Values from experiment

- FeSi2 (α, congruent): melting point (experimental) 1220 °C
- PbTiO3: melting point (experimental) 1286 °C
- Pb6Sb10S21 (incongruent): melting point (experimental) 582 °C
- LaRu2: melting point (experimental) 1427 °C
- XeTaF7: melting point (experimental) 92 °C
- FeAl2O4 (hercynite): melting point (experimental) 1750 °C
- POCl3: melting point (experimental) 1.1 °C
- Pu5Rh3 (incongruent (peritectic)): melting point (experimental) 980 °C
- HF (solid): melting point (experimental) -83.7 °C
- SmTe: melting point (experimental) 1915 °C
- CaUF6: melting point (experimental) 1008 °C
- HgICl: melting point (experimental) 153 °C
- N2O3 (solid): melting point (experimental) -100.1 °C
- MnTe (approximate): melting point (experimental) 1150 °C
- YB6 (cubic): melting point (experimental) 2600 °C
- CsSnBr3: melting point (experimental) 440 °C